Task: give the experimental result for NbN.
Answer: density 8470 kg/m³